Values from experiment

Researchers measured C (diamond, type I, provisional value, 373.2 K) and found that its thermal conductivity is 7.03 W/(cm K).
When W (high-purity, 600 K) is measured, the thermal conductivity is 1.37 W/(cm K).
When ThO2 (polycrystal, recommended, 99.5% pure, 98% dense, 800 K) is measured, the thermal conductivity is 0.047 W/(cm K).
When SiC (F-43m, polycrystal, cubic (β), 303 K) is measured, the thermal conductivity is 1 W/(cm K).
Researchers measured BeO and found that its thermal conductivity is 2.34 W/(cm K).
Researchers measured PbS and found that its thermal conductivity is 0.03 W/(cm K).
Researchers measured Pd (Fm-3m, fcc (A1), 273 K) and found that its thermal conductivity is 0.69 W/(cm K).
Researchers measured Si (amorphous, 300 K) and found that its thermal conductivity is 0.018 W/(cm K).